| Crystal | E_g (eV) |
|---|---|
| LaPdSi₃ | 0 |
| UPd₂Si₂ | 0 |